Experimental results

compound, source, superconducting temperature [K]
"YBa2Cu3O6.5 (orthorhombic, plateau value, oxygen content approximate, Zr-gettered anneal)", experimental, 60
Bi1.6Pb0.4Sr2CaCu2O8 (onset; oxygen content 8+y), experimental, 83
Mo0.33Re0.33Ru0.33 (hcp), experimental, 9.1
"Hg (solid, isotopically altered, mean atomic mass 199.5)", experimental, 4.2
"FeSe (monolayer, approximate, single-layer film)", experimental, 65
"YbBa2Cu3O7 (film, onset, transition width 2.6 K, annealed multilayer film on MgO)", experimental, 81
"Ti0.65Tc0.35 (Im-3m, polycrystal, bcc, as-cast)", experimental, 2.2
Bi2Tl3, experimental, 6.4
"MoN (Fm-3m, film, B1, rf-sputtered film, onset 12.2 K)", experimental, 12
"Nb3Al (Pm-3n, A15, approximate, near-stoichiometric, formed at about 1850 C or higher)", experimental, 18
AsNb3, experimental, 0.3
Sr2RuO4 (residual resistivity ratio 1623), experimental, 1.4
"La1.84Sr0.16CuO4 (polycrystal, approximate onset, quickly cooled from 1100 C, broad transition with zero resistivity only at 24 K)", experimental, 38
ScRh2 (Laves), experimental, 6.2
Be, experimental, 0.023
"V3Os (Pm-3n, A15)", experimental, 5.7
YNi2B2C, experimental, 14
GdBa2Cu3O7 (zero resistance), experimental, 92
"Bi2Sr2CaCu2O8 (Bi-2212, optimum value)", experimental, 95
Zn, experimental, 0.87
"ZnNNi3 (Pm-3m, cubic anti-perovskite)", experimental, 3
"Zr0.95V0.05B2 (P6/mmm, polycrystal, AlB2 type)", experimental, 8.2
"HoMo6S8 (Chevrel phase, re-entrant, normal again below 0.685 K)", experimental, 1.8
"RuSr1.5Ca0.5PbCu2O8 (ceramic, tetragonal Ru-1212 type, zero resistance; oxygen deficient, 8-delta)", experimental, 20